Measured properties

SiO2 (quartz, 293 K) | lab-measured | elastic constant C11 85 GPa
PbZrO3 (Pm-3m, cubic perovskite, paraelectric phase, just above Tc, slightly clamped) | lab-measured | elastic constant C11 180 GPa